Reported measurements

compound & method & static permittivity \\
\hline
KAlSi3O8 (orthoclase, at 1 MHz) & experiment & 5.6 \\
Ta2O5 (amorphous, film, approximate, anodized film) & experiment & 25 \\